| compound | core-level binding energy [eV], measured |
|---|---|
| La1.85Ba0.15CuO4 (2p1/2 (L2), for Cu) | 953 |
| (NH4)4Zn(OH)6Mo6O18(H2O)4 (1s, C 1s = 285 eV, sample at least partially dehydrated, for O) | 531.9 |
| Co3O4 (film, spinel, 2p3/2, Co3+ component from peak deconvolution, for Co) | 779.6 |
| Ga (3s, for Ga) | 160 |
| Na (2p, for Na) | 30.4 |
| Li2C2 (C 1s, for C) | 282.4 |
| CoAl2O4 (Co 2p3/2, for Co) | 781.2 |
| Au (4f7/2, calibration reference value, for Au) | 84 |
| Lu (3d5/2, for Lu) | 1589 |
| Na2SO3 (Na 1s, for Na) | 1071.1 |
| Pt2Sn3 (4f7/2, treated at 400 °C in vacuum, for Pt) | 71.4 |
| Cu (3p, for Cu) | 75.14 |